Reported measurements

compound, source, refractive index
"CdSe (at 1013.9 nm, hexagonal, in the basal plane)", measured, 2.5481
"Al2O3 (amorphous, film, at 550 nm, substrate 300 C)", measured, 1.63
"AlN (at terahertz frequencies, not optical)", measured, 2.92
"Cs2(UO2)2V2O8 (at 589 nm, synthetic anhydrous analogue of margaritasite, greatest principal value)", measured, 2.79